Values from experiment

composition & method & elastic constant C23 [GPa] \\
\hline
Fe2SiO4 (400 K) & experiment & 97.4 \\
Al2SiO5 (sillimanite) & experiment & 159 \\
S (α-S) & experiment & 7.95 \\
SiO2 (coesite, 298 K) & experiment & 36 \\
LiGaO2 (orthorhombic) & experiment & 31 \\
Si (axes 1 and 2 rotated 45 deg about cubic axis 3; line source at 45 deg; low sensitivity) & experiment & 60.5 \\
Fe2SiO4 (fayalite (olivine), adiabatic, recommended values, 298 K) & experiment & 92 \\
HIO3 (α) & experiment & 8 \\
SrCO3 (strontianite (aragonite type), 298 K) & experiment & 41 \\
U (α, 293 K) & experiment & 107 \\
CaSO4 (anhydrite) & experiment & 31.7 \\
FeSiO3 (ferrosilite, orthorhombic pyroxene, 298 K) & experiment & 55 \\